LiC2 (pressurized to about 3 GPa, quenched to ambient pressure at low temperature) by measurement -> superconducting temperature 2 K
Bi2Pb0.3Sr2Ca2Cu2.8Co0.2O10.2434 (ceramic, Bi-2223, orthorhombic, nominal composition, sample 52% Bi-2223 with Bi-2212, sintered at 830 C) by measurement -> superconducting temperature 113 K